formula	density (experimental) [g/cm³]
UTe3O9 (cliffordite)	6.6
VN0.72 (Fm-3m, powder, rock salt (B1), γ, 298 K)	6
CaSiO3(H2O)0.35	2.7
Cu (normal copper)	8.9
Pb5Sb4S11 (P21/c, boulangerite)	6.2
PbFe2(AsO4)2(OH)2 (Cccm, carminite)	5.2
Ca12Al2Si18O33(OH)36 (tacharanite, calculated from unit cell)	2.3
BaH2 (Pnma, C29)	4.2
ScP (Fm-3m, powder, NaCl type)	3.4
Lu3Al5O12 (Ce-doped scintillator)	6.7
WSi2 (I4/mmm, tetragonal)	9.8
TaSe2 (R-3m, powder, CdCl2 type, X-ray density)	8.6
Al6(BO3)5F3 (P63/m, jeremejevite, calculated from X-ray cell)	3.3
AlN (ceramic, >99.8% purity)	3.2
HgS (powder, β (black))	7.7
As (grey arsenic, 293 K)	5.8
Zr (hcp, 298 K)	6.5
As2O5(MoO3)6(H2O)18 (trigonal, 293 K)	2.5
Li4GeS4 (orthorhombic, X-ray density)	2.2
TaS3 (P21/m, monoclinic)	6.2
C (C60 fullerene phase, a=11.16 A)	2.5
Dy3Fe27.4Cr1.6 (C2/m, powder)	8.1
RbI (240 K)	3.6
NaO2	2.2